composition	quadrupole splitting (experimental) [mm/s]
K3Na(FeO4)2 (for Fe, 298 K)	0.21
FeTiO3 (ilmenite, octahedral Fe2+, for Fe, 298 K)	0.7
SnICl (for Sn)	0.6
Mg0.36Fe0.34Ca0.30SiO3 (augite, Fe2+ at M2 site, natural sample, for Fe, 77 K)	2.03